formula & method & elastic constant C66 [GPa] \\
\hline
NaNO2 & experiment & 5 \\
(NH4)2SO4 (orthorhombic, 293 K) & experiment & 9.74 \\